Values from experiment

In the laboratory, Ce2O3 (hexagonal) shows a Néel temperature of 6 K.

In the laboratory, RbMnBr3 (P63/mmc, CsNiCl3 type) shows a Néel temperature of 8.8 K.

According to lab measurements, CeCoGe3 has a Néel temperature of 21.12 K.

According to lab measurements, Cu0.5Al0.5Cr2Se4 has a Néel temperature of 6 K.

According to lab measurements, ErAgSe2 (polycrystal, upper of two successive transitions, zero field) has a Néel temperature of 1.3 K.

According to lab measurements, Co3O4 (bulk) has a Néel temperature of 30 K.

According to lab measurements, NaCa2Ni2V3O12 (Ia-3d, garnet) has a Néel temperature of 8.9 K.

In the laboratory, PrBa2Cu3O7 (Pr ordering, nonsuperconducting) shows a Néel temperature of 17 K.

In the laboratory, Tb (antiferromagnetic above 219 K, ferromagnetic below) shows a Néel temperature of 230 K.

In the laboratory, SmFeO3 (orthorhombic distorted perovskite, canted antiferromagnet, printed as Curie temperature) shows a Néel temperature of 673 K.

In the laboratory, FeF3 (rhombohedral, canted antiferromagnet (weak ferromagnet), listed as Tc) shows a Néel temperature of 363 K.

In the laboratory, DyNi2B2C (I4/mmm, LuNi2B2C type) shows a Néel temperature of 10.5 K.

In the laboratory, Fe3(PO4)2 (sarcopside) shows a Néel temperature of 44 K.

In the laboratory, MnGa2S4 (Pna21, beta, orthorhombic) shows a Néel temperature of 11 K.

In the laboratory, Li3Fe2(PO4)3 (P21/c, α, monoclinic) shows a Néel temperature of 29 K.

In the laboratory, CeCu2Ge2 (zero-field value from fit to measured field dependence) shows a Néel temperature of 4.2 K.

According to lab measurements, CoAl2O4 has a Néel temperature of 6 K.

In the laboratory, Nd (P63/mmc, double hcp, approximate; sinusoidal antiferromagnet) shows a Néel temperature of 19 K.

According to lab measurements, Ca2Fe2O5 (brownmillerite, approximate) has a Néel temperature of 720 K.

According to lab measurements, CoCl2(H2O)6 (zero field) has a Néel temperature of 2.29 K.

In the laboratory, CaFe3O5 (Cmcm) shows a Néel temperature of 283 K.

In the laboratory, Nd (ordering on hexagonal sites, basal plane modulation) shows a Néel temperature of 19.2 K.

According to lab measurements, TmCo4B4 has a Néel temperature of 0.17 K.

In the laboratory, MnCO3 (rhodochrosite, canted antiferromagnet, synthetic crystal) shows a Néel temperature of 32 K.

According to lab measurements, Pr0.6Ca0.4MnO3 (approximate, zero field) has a Néel temperature of 170 K.

In the laboratory, LaFeAsO (orthorhombic, distorted ZrCuSiAs type, undoped, spin-density-wave transition, approximate) shows a Néel temperature of 145 K.

In the laboratory, Pb2Sr2Tb0.5Ca0.5Cu3O8 (Tb ordering, approximate, for Tb) shows a Néel temperature of 4 K.

In the laboratory, Ca2CuO2Cl2 (tetragonal) shows a Néel temperature of 247 K.

In the laboratory, Bi0.8La0.2MnO3 (orthorhombic, weakly ferromagnetic) shows a Néel temperature of 80 K.

In the laboratory, CsNiCl3 shows a Néel temperature of 4.9 K.

In the laboratory, YFe6Ge6 shows a Néel temperature of 477 K.

In the laboratory, FeTiO3 (R-3, ilmenite) shows a Néel temperature of 57.35 K.